Reported measurements

GdOF (R-3m, rhombohedral) | lab-measured | unit cell a = 3.868 Å, c = 19.268 Å
BaMgAl10O17 (P63/mmc, Eu2+-doped phosphor phase) | lab-measured | unit cell a = 5.625 Å, c = 22.625 Å
Pa (beta, fcc, high-temperature phase, above 1500 C) | lab-measured | unit cell a = 5.019 Å
LuMn2O5 (298 K) | lab-measured | unit cell a = 7.23 Å, b = 8.42 Å, c = 5.66 Å
Ag2S (argentite (cubic)) | lab-measured | unit cell a = 4.87 Å
Ti2TlC (P63/mmc, Cr2AlC type (H-phase)) | lab-measured | unit cell a = 3.158 Å, c = 13.98 Å
KTaF6 (tetragonal, KNbF6 type) | lab-measured | unit cell a = 5.2 Å, c = 10.05 Å
ZnO (P63mc, powder, wurtzite, doped with 1 mol% Eu) | lab-measured | unit cell a = 3.259 Å, c = 5.215 Å
NbN (Fm-3m, rock salt) | lab-measured | unit cell a = 4.42 Å
Cs3Ti2Cl9 (P63/mmc) | lab-measured | unit cell a = 7.32 Å, c = 17.97 Å
LaBi4FeTi3O15 (orthorhombic) | lab-measured | unit cell a = 5.442 Å, b = 5.452 Å, c = 41.29 Å
CdCsP3O9 (orthorhombic, Pmcn setting) | lab-measured | unit cell a = 7.507 Å, b = 12.68 Å, c = 9.533 Å
Mg0.9Ni0.1Ga2O4 (Fd-3m, spinel) | lab-measured | unit cell a = 8.28 Å
CrF3(H2O)3 (α-AlF3·3H2O type) | lab-measured | unit cell a = 9.36 Å, c = 9.45 Å
Ca2SiO4 (β (larnite)) | lab-measured | unit cell a = 5.49 Å, b = 6.77 Å, c = 9.3 Å
KAuO2 (powder) | lab-measured | unit cell a = 3.585 Å, b = 5.849 Å, c = 3.005 Å
ThCo (TlI type, Amma setting) | lab-measured | unit cell a = 4.16 Å, b = 3.74 Å, c = 10.88 Å
ZrV2H4.8 (Fd-3m, MgCu2 type) | lab-measured | unit cell a = 7.956 Å
SnO2 | lab-measured | unit cell a = 4.747 Å, c = 3.191 Å
Lu2Ni2Al (Mo2NiB2 type) | lab-measured | unit cell b = 8.253 Å, c = 4.124 Å
U2O2Te (tetragonal) | lab-measured | unit cell a = 3.964 Å, c = 12.564 Å
Cu1.77S (digenite, cubic, deformed fluorite, S-rich side, 298 K) | lab-measured | unit cell a = 5.554 Å
YbF3 (YF3 type) | lab-measured | unit cell a = 6.218 Å, b = 6.785 Å, c = 4.431 Å
Pu (β, 463 K) | lab-measured | unit cell a = 9.284 Å, b = 10.463 Å, c = 7.859 Å